Reported measurements

When CdSO4(H2O)2.67 is measured, the standard entropy is 229.6 J/(mol K).